When MgAl7O11.5 (Fd-3m, polycrystal, spinel, Hill average from single-crystal data) is measured, the longitudinal speed of sound is 9.9 km/s.
When Ti (isotropic) is measured, the longitudinal speed of sound is 6.1 km/s.